Going from TeI (α) to CuI, the bandgap rises from 1.32 eV to 3.0 eV.